Band gap
- YMo₆S₈: 0 eV
- Tb₂Mo₃Si₄: 0 eV